Values from experiment

Task: give the experimental result for MgO (Fm-3m, periclase).
Answer: density 3.584 g/cm³

Task: give the experimental result for Nb3Cl5O2 (Pnnm, X-ray density, 295 K).
Answer: density 4.14 g/cm³